Experimental results

Measurements on RhSb3 (Im-3, skutterudite, longer edge of anion ring, for Sb-Sb, 298 K) yield a bond length of 2.92 Å.

By experiment, one obtains for BaH2 (for Ba-H) a bond length of 2.67 Å.

Measurements on TiO2 (P42/mnm, rutile, four shorter bonds of octahedron, for Ti-O) yield a bond length of 1.95 Å.

Measurements on TiO2 (P42/mnm, rutile, shorter of two distances, 4 bonds, for Ti-O) yield a bond length of 1.944 Å.

By experiment, one obtains for Ni21In2P6 (Fm-3m, C6Cr23 type, for Ni-In) a bond length of 2.583 Å.

By experiment, one obtains for PbTiO3 (tetragonal perovskite, shortest of three Ti-O distances, for Ti-O) a bond length of 1.78 Å.

By experiment, one obtains for CuBr (for Cu-Br) a bond length of 2.48 Å.

By experiment, one obtains for Mg1.4Fe0.6SiO4 (Pnma, olivine (hortonolite), T site, polyhedron mean, for Si-O) a bond length of 1.638 Å.

By experiment, one obtains for CsF (Fm-3m, NaCl structure, for Cs-F, 298 K) a bond length of 3.01 Å.

By experiment, one obtains for NaCrS2 (R-3m, for Cr-S) a bond length of 2.44 Å.

By experiment, one obtains for Ru11B8 (Ru11B8 type (oP38), average Ru-B distance, for Ru-B) a bond length of 2.18 Å.

By experiment, one obtains for DyBa2Cu3O7 (Pmmm, orthorhombic, Ba-O(1) bond, for Ba-O) a bond length of 2.749 Å.

Measurements on S (P2, fibrous sulfur S_psi, monoclinic, for S-S) yield a bond length of 2.066 Å.

Measurements on MnF3 (middle of three Jahn-Teller distorted pairs, for Mn-F) yield a bond length of 1.91 Å.

By experiment, one obtains for MnPb8(Si2O7)3 (barysilite, six equal bonds, for Mn-O) a bond length of 2.26 Å.

Measurements on K3Dy(PO4)2 (P21/m, shortest K-O bond, K3-O6, for K-O, 296 K) yield a bond length of 2.614 Å.

By experiment, one obtains for Xe (fcc, bulk solid reference, for Xe-Xe, 5 K) a bond length of 4.35 Å.

By experiment, one obtains for K3Fe2S4 (Pnma, average of several distances, for Fe-S) a bond length of 2.309 Å.

By experiment, one obtains for IRh4Sb12 (Im-3, filled skutterudite, for Rh-Sb) a bond length of 2.63 Å.

By experiment, one obtains for LaFeO3 (perovskite, Fe-O1, for Fe-O) a bond length of 2.009 Å.

By experiment, one obtains for Pd3S (Ama2, shortest, for Pd-Pd) a bond length of 2.75 Å.

By experiment, one obtains for (NH4)5Mo2Cl9(H2O) (Cmc21, for Mo-Mo) a bond length of 2.15 Å.

Measurements on XeF5PtF6 (Pnma, axial F of XeF5+, for Xe-F) yield a bond length of 1.81 Å.

By experiment, one obtains for Li3N (α, between layers, for Li-N, along c) a bond length of 1.94 Å.

By experiment, one obtains for Al2O3 (three longer bonds of six, for Al-O) a bond length of 1.97 Å.

By experiment, one obtains for Na3V2(PO4)2F3 (Cmcm, orthorhombic Amam, V-F(2) bond, for V-F, 298 K) a bond length of 1.981 Å.

By experiment, one obtains for ZnGeN2 (orthorhombic, average over the bonds, for Ge-N) a bond length of 1.88 Å.

By experiment, one obtains for Tl0.5Pb0.5Sr2CuO5 (P4/mmm, tetragonal 1201, for Cu-O) a bond length of 1.87 Å.

By experiment, one obtains for MgFe(SO4)2(OH)(H2O)7 (botryogen, mean over S(2)O4 tetrahedron, for S-O) a bond length of 1.47 Å.

By experiment, one obtains for H(H2O)2Tc8Br13 (P21/c, bridging Br, for Tc-Br) a bond length of 2.51 Å.

By experiment, one obtains for PuFe2 (Fd-3m, Cu2Mg type, Pu-rich, for Pu-Fe) a bond length of 2.981 Å.

By experiment, one obtains for Pr2(OH)4SO4(H2O)2 (powder, shortest rare earth-hydroxyl oxygen distance, for Pr-O) a bond length of 2.37 Å.